Measured properties

Q: What formation enthalpy has been measured for Cu(NO3)2 (298 K)?
A: -302.9 kJ/mol.

Task: give the experimental result for PdS2 (orthorhombic, 298 K).
Answer: formation enthalpy -78.2 kJ/mol

Task: give the experimental result for Sb2S3 (stibnite, 298.15 K).
Answer: formation enthalpy -151.4 kJ/mol

Task: give the experimental result for AlP (298 K).
Answer: formation enthalpy -164.4 kJ/mol

Q: What formation enthalpy has been measured for Tm2O3 (298 K)?
A: -1899.9 kJ/mol.

Task: give the experimental result for Mn2O3 (cubic, 298 K).
Answer: formation enthalpy -958 kJ/mol

Task: give the experimental result for SmF3(H2O) (298 K).
Answer: formation enthalpy -1968 kJ/mol

Task: give the experimental result for KHF2 (tetragonal).
Answer: formation enthalpy -928 kJ/mol

Task: give the experimental result for VN (cubic).
Answer: formation enthalpy -217 kJ/mol

Task: give the experimental result for PdO (approximate, typical of more recent work, 298 K).
Answer: formation enthalpy -121 kJ/mol

Q: What formation enthalpy has been measured for MgCO3(H2O)5 (P21/c, lansfordite, 298 K)?
A: -2584 kJ/mol.

Q: What formation enthalpy has been measured for ZnS (298 K)?
A: -201 kJ/mol.

Q: What formation enthalpy has been measured for HgI2 (α, tetragonal)?
A: -105 kJ/mol.

Q: What formation enthalpy has been measured for ZrI3?
A: -430.9 kJ/mol.

Q: What formation enthalpy has been measured for Co3O4 (298 K)?
A: -905 kJ/mol.

Task: give the experimental result for UO2.33 (298 K).
Answer: formation enthalpy -1142.4 kJ/mol

Q: What formation enthalpy has been measured for Pb(IO3)2?
A: -489 kJ/mol.

Task: give the experimental result for PbS (galena, 298 K).
Answer: formation enthalpy -94.28 kJ/mol

Q: What formation enthalpy has been measured for ZnCO3 (298 K)?
A: -810.7 kJ/mol.

Task: give the experimental result for SbI3 (298 K).
Answer: formation enthalpy -96 kJ/mol

Task: give the experimental result for CeO2 (298 K).
Answer: formation enthalpy -1089.4 kJ/mol

Task: give the experimental result for Li2S (cubic, 298 K).
Answer: formation enthalpy -446.9 kJ/mol

Task: give the experimental result for La2O3 (298 K).
Answer: formation enthalpy -1794.1 kJ/mol

Q: What formation enthalpy has been measured for NaBrO3?
A: -343 kJ/mol.